C (Fd-3m, diamond, 300 K) was studied experimentally, and its static permittivity equals 5.57.
As measured, Al2O3 (ceramic, at 1 MHz, 99.5% Al2O3 substrate) is found to have a static permittivity of 9.9.
CdTe (temperature doubtful, printed as about 20 K) was studied experimentally, and its static permittivity equals 11.
As measured, MgO (Fm-3m, rock salt, constant strain (clamped)) is found to have a static permittivity of 9.6.
As measured, BeO (ceramic, α, at 1 MHz, 99.5% BeO, 2.90 g/cm3, 298 K) is found to have a static permittivity of 6.7.
As measured, SiO2 (quartz, along c) is found to have a static permittivity of 4.63.
As measured, Ca4.38Ni0.62Nb2TiO12 (ceramic, at 4 GHz) is found to have a static permittivity of 42.
MgAl2O4 (spinel) was studied experimentally, and its static permittivity equals 8.5.
As measured, Pb(Ni0.3333Sb0.6667)0.05(Zr0.52Ti0.48)0.95O3 (ceramic, perovskite, poled, free (constant stress), along poling direction, mixed tetragonal and rhombohedral) is found to have a static permittivity of 801.
CdTe (zincblende, 298 K) was studied experimentally, and its static permittivity equals 11.
As measured, CaTiO3 (ceramic, perovskite, microwave, about 7 GHz) is found to have a static permittivity of 170.
SiO2 (amorphous, fused quartz, at 100 MHz, 293 K) was studied experimentally, and its static permittivity equals 3.75.